Reported measurements

compound	static permittivity (experimental)
Bi0.34Pb0.66Sc0.34Ti0.66O3 (film, perovskite, (100)-oriented sol-gel film on Pt/Ti/SiO2/Si, along [100])	1200
LaAlO3 (at 145 GHz, K11 ≈ K33)	24.1